As measured, InN (P63mc, wurtzite, E1, in the basal plane) is found to have a zone-centre LO phonon of 593 cm⁻¹. CdSe (P63mc, wurtzite, A1) was studied experimentally, and its zone-centre LO phonon equals 209 cm⁻¹.